[measured] CaTiSiO5 (sphene, 300 K): unit cell = a = 7.073 Å, b = 8.718 Å, c = 6.555 Å
[measured] NbS2 (3R): unit cell = a = 3.33 Å, c = 17.81 Å
[measured] LaOBr (P4/nmm, PbFCl type): unit cell = a = 4.147 Å, c = 7.376 Å
[measured] La3Re2O10: unit cell = a = 7.901 Å, b = 7.866 Å, c = 7.115 Å
[measured] YBa2Cu3O7 (film, top layer, PLD on SrTiO3 at 872 C, cation disorder): unit cell = c = 11.721 Å
[measured] UV2O8 (orthorhombic): unit cell = a = 5.707 Å, b = 11.9 Å, c = 10.47 Å
[measured] K2IrCl6 (Fm-3m): unit cell = a = 9.761 Å
[measured] Co(NH3)6(SO4)Br (K2PtCl6 type): unit cell = a = 10.51 Å
[measured] Se (hexagonal (hP3)): unit cell = a = 4.366 Å, c = 4.959 Å
[measured] Sr3Sc2O5Fe2As2 (I4/mmm, 32522 type): unit cell = a = 4.069 Å, c = 26.876 Å
[measured] ZrB2 (P6/mmm, C32): unit cell = a = 3.172 Å
[measured] Al2O3 (γ, cubic spinel cell): unit cell = a = 7.859 Å